For Ir4Lu5Si10, the band gap is zero. ReSi2 is a narrow-gap material with a band gap of 0.13 eV. What is the band gap of CeCoSi3? It has none, as it is a metal. With a band gap of approximately 0.86 eV, Ge0.8Si0.2 is a semiconductor. Tl2SiS3 has a band gap of 2.6 eV. Sc5Si3 is a metal (E_g = 0 eV). The valence and conduction bands of CdSiAs2 are separated by 1.55 eV. NbSiAs is a metallic conductor, and has no band gap. CaAlSiN3's band gap is around 4.91 eV. CeRhSi3 is metallic, so its band gap is 0 eV.